Experimental results

- NaBePO4 (beryllonite): unit cell (experimental) a = 8.15 Å, b = 7.78 Å, c = 14.2 Å